Ho (sublimation enthalpy) | lab-measured | cohesive energy 300 kJ/mol
Ne (solid, sublimation enthalpy) | lab-measured | cohesive energy 2.1 kJ/mol
Cu | lab-measured | cohesive energy 338 kJ/mol
Ag (enthalpy of atomisation at 298 K, 298 K) | lab-measured | cohesive energy 286 kJ/mol
Rh (enthalpy of atomization at 298 K, 298 K) | lab-measured | cohesive energy 556 kJ/mol
Zn (sublimation enthalpy) | lab-measured | cohesive energy 131 kJ/mol
PdO | lab-measured | cohesive energy 741 kJ/mol
Cs (Im-3m, bcc, standard enthalpy of atomization, 298 K) | lab-measured | cohesive energy 78 kJ/mol
Cu (standard atomisation enthalpy) | lab-measured | cohesive energy 338 kJ/mol
Li (enthalpy of atomization at 298 K, 298 K) | lab-measured | cohesive energy 159 kJ/mol
Y (enthalpy of atomization at 25 C, 298 K) | lab-measured | cohesive energy 410 kJ/mol
Dy (atomization enthalpy at 298 K, 298 K) | lab-measured | cohesive energy 290 kJ/mol
Ca (enthalpy of atomization at 298 K, from standard state, 298 K) | lab-measured | cohesive energy 178 kJ/mol
P (white, standard enthalpy of atomization) | lab-measured | cohesive energy 317 kJ/mol
Zr (P63/mmc, hcp, standard enthalpy of atomization, 298 K) | lab-measured | cohesive energy 609 kJ/mol
Te (standard atomisation enthalpy) | lab-measured | cohesive energy 199 kJ/mol
Be (enthalpy of atomisation) | lab-measured | cohesive energy 324 kJ/mol
Al (ccp, standard enthalpy of atomisation, 298 K) | lab-measured | cohesive energy 330 kJ/mol
Na (standard enthalpy of atomisation, not 0 K) | lab-measured | cohesive energy 108 kJ/mol
Se (sublimation enthalpy to atoms at 298 K, 298 K) | lab-measured | cohesive energy 227 kJ/mol
Ca (atomization enthalpy at 25 C, 298 K) | lab-measured | cohesive energy 178 kJ/mol
Na (sublimation enthalpy near 298 K) | lab-measured | cohesive energy 107 kJ/mol
W (enthalpy of atomisation) | lab-measured | cohesive energy 849 kJ/mol
Fe (atomization enthalpy at 0 K, 0 K) | lab-measured | cohesive energy 413 kJ/mol